Experimental results

Measurements on Si (donor, implanted nitrogen, for N) yield a defect level below the conduction band of 0.045 eV.
Measurements on SiC (P63mc, 4H, donor, minimum ionisation energy, for N) yield a defect level below the conduction band of 0.059 eV.
Measurements on Si (for oxygen-vacancy pair) yield a defect level below the conduction band of 0.16 eV.
Measurements on Si (donor, oxygen complex formed by heat treatment, for O) yield a defect level below the conduction band of 0.16 eV.
By experiment, one obtains for SiC (15R, donor, deeper level, cubic site, for N) a defect level below the conduction band of 0.1 eV.
Measurements on Si (substitutional double donor, second ionization (+/2+), for S) yield a defect level below the conduction band of 0.61 eV.
Measurements on Bi12SiO20 (electron-occupied vacancy, for Si vacancy) yield a defect level below the conduction band of 2.6 eV.
Measurements on SiC (P63mc, 4H, single acceptor (-/0), hexagonal site, Z1, approximate, for C vacancy) yield a defect level below the conduction band of 0.52 eV.
Measurements on Si (double donor, singly ionized state, isolated substitutional, for Te) yield a defect level below the conduction band of 0.41 eV.
Measurements on Si (acceptor, 0/- transition, hydrogenated Ag-doped p-Si, for Ag-H complex (AgH1)) yield a defect level below the conduction band of 0.45 eV.
By experiment, one obtains for Ge (donor or acceptor, for Ni) a defect level below the conduction band of 0.3 eV.
By experiment, one obtains for GaAs (electron trap, near active/buffer layer interface of MESFET, for EL2) a defect level below the conduction band of 0.84 eV.
Measurements on GaAs (donor, for Ge) yield a defect level below the conduction band of 0.00608 eV.
Measurements on C60 (film, acceptor-like recombination centre, for O) yield a defect level below the conduction band of 0.3 eV.
Measurements on Si (double donor, ++/+, substitutional, for Te) yield a defect level below the conduction band of 0.4112 eV.
Measurements on Si (for Ir) yield a defect level below the conduction band of 0.629 eV.